Values from experiment

compound, source, transverse speed of sound [km/s]
"CaMgSi2O6 (diopside, displacement along [010], along [100])", measured, 4.6
"V (cubic, along [111], 298 K)", measured, 2.9
"CaMg(CO3)2 (dolomite, isotropic polycrystalline average)", measured, 4.16
LiNbO3 (along [001]), measured, 3.59
"HgI2 (tetragonal, Hill average from single-crystal constants, 293 K)", measured, 0.959
"CaCO3 (R-3c, calcite)", measured, 3.42
"GaAs (F-43m, zincblende, piezoelectrically active TA mode, along [110])", measured, 3.36
Er, measured, 1.8
"K2CuF4 (tetragonal, Hill average of single-crystal constants, 298 K)", measured, 2.475
"TiO2 (P42/mnm, rutile, polarised along [1-10], along [110])", measured, 3.312
"NaCl0.215Br0.785 (Fm-3m, rock salt, Hill average from single-crystal elastic constants, 300 K)", measured, 1.985
"SiC (ceramic, sintered, 1673 K)", measured, 7.32
"Pd (cubic, 0 K)", measured, 2.005
"TlBr (along [100], 293 K)", measured, 0.999
"MgO (Fm-3m, rock salt, Hill average of single-crystal elastic constants, 298 K)", measured, 6.051
MgCO3 (magnesite), measured, 4.75